Measured properties

compound	bond length (lab-measured) [Å]
Si (Fd-3m, diamond, for Si-Si, 0 K)	2.35
Pr2Mn17C1.77 (Pr2Mn17C3-x type, average distance, for Mn-C)	1.94
CuCrO2 (mcconnellite, for Cr-O)	1.99
Br2Sb3F16 (within Br2+ cation, for Br-Br)	2.15
TiO2 (Pbcn, TiO2-II (high-pressure form, α-PbO2 type), four shorter of six Ti-O distances, for Ti-O)	1.91
Sn2S3 (oP20, for Sn-S)	2.5
Tl2Mo6Te6 (P63/m, Tl2Mo6Se6 type, shortest of the cation-chalcogen distances, for Tl-Te)	3.523
KMnF4 (medium equatorial bond, first Mn site, for Mn-F, 19.1 K)	1.923
Na3As (hexagonal anti-LaF3 type, for Na-As)	2.94
LiH3(SeO3)2 (Pc, Se(1)-O(3), for Se-O, 298 K)	1.653
InAs (zincblende, for In-As)	2.62
Li7Si2 (Pbam, for Si-Si)	2.383
BrF5 (solid, apical F of square-pyramidal molecule, for Br-F)	1.68
Ge (Fd-3m, diamond, for Ge-Ge)	2.44
MnOOH (groutite (α), mean of four short bonds, for Mn-O)	1.932
U2RuSi3 (P6/mmm, hP12-U2RuSi3 type, average structure, puckering of Si rings ignored, for Si-Si)	2.342